Reported measurements

compound	unit cell (measured)
MoU2 (δ, body-centred tetragonal)	a = 3.427 Å, c = 9.854 Å